Laboratory data

compound & method & hyperfine field [kOe] \\
\hline
ErAl2 (extrapolated to 0 K, for Er, 0 K) & experiment & 7700 \\
Rh2MnGe (Fm-3m, L2_1 Heusler, 2 at% Sn substituted at Ge site, for Sn, 295 K) & experiment & 42 \\